Table 1. Band gap of some solids
Material	Eg (eV)
RhZr2	0
Zr3Sn	0
Zr3Al2	0
zirconium trialuminide	0
zirconium dioxide	5.8
BZO	5.3